Laboratory data

Experiments find that As40S30Se30 (amorphous) has a density of 3.92 g/cm³. Experiments find that CuAg7HgPb7Sb24S48 (andreadiniite, calculated from X-ray cell) has a density of 5.36 g/cm³.